Reported measurements

As measured, Sm2O3 (Ia-3, C-type, to A-type hexagonal, on compression) is found to have a transition pressure of 4 GPa.